Experiments find that SiC (P63mc, 4H, Si 2s, wafer with native oxide, for Si) has a core-level binding energy of 150.98 eV.